Values from experiment

compound, source, electronic permittivity
TlCl (from squared refractive index), experimental, 5.05
InAs (optical frequency), experimental, 12.3